composition	defect level above the valence band (measured) [meV]
Si (deep level, hole trap, for Ba)	430
GaAs (double acceptor, first ionisation, Ga on As site, for Ga antisite)	78